Laboratory data

composition, source, Curie temperature [°C]
Ni0.879Pd0.121, lab-measured, 330
"CaFe4O7 (polycrystal, applied field 8 kOe)", lab-measured, 130